Q: What activation energy of diffusion has been measured for Pd (low hydrogen concentration, for H)?
A: 22.8 kJ/mol.